Laboratory data

According to lab measurements, PtSb2 (Pa-3, at 16000 nm, pyrite, 10 K) has a refractive index of 5.5.
According to lab measurements, ZnO (least principal value) has a refractive index of 2.01.
According to lab measurements, K (Im-3m, at 128 nm, bcc) has a refractive index of 0.964.
In the laboratory, CsAl(SO4)2(H2O)12 (at 718 nm, alum, relative to air, 288 to 298 K) shows a refractive index of 1.4544.
In the laboratory, Ba0.75Sr0.25Nb2O6 (P4bm, at 632.8 nm, along c) shows a refractive index of 2.2596.
In the laboratory, ZrO2 (film, at 600 nm, monoclinic, polycrystalline film, average index) shows a refractive index of 2.008.
According to lab measurements, MnF2 (at 589 nm, tetragonal, greatest principal value) has a refractive index of 1.505.
According to lab measurements, UO2(OH)Cl(H2O) (at 589 nm, middle principal value) has a refractive index of 1.641.
According to lab measurements, BaSO4 (Pnma, at 486 nm, baryte, greatest principal value, 291 K) has a refractive index of 1.6551.
According to lab measurements, SiO2 (at 589 nm, keatite (tetragonal), in the basal plane) has a refractive index of 1.522.
According to lab measurements, Re (at 590 nm, in the basal plane) has a refractive index of 3.74.
In the laboratory, Cu(UO2)2(PO4)2(H2O)8 (at 589 nm, metatorbernite I, along c) shows a refractive index of 1.625.
According to lab measurements, AlCl3(H2O)6 (at 589 nm, chloraluminite, along c) has a refractive index of 1.507.
According to lab measurements, Ti (at 488 nm) has a refractive index of 1.77.
According to lab measurements, MnFeSiO4 (Pnma, at 589 nm, olivine, least principal value) has a refractive index of 1.8.
In the laboratory, SiO2 (amorphous, film, dip-coated film from alcoholic solution) shows a refractive index of 1.445.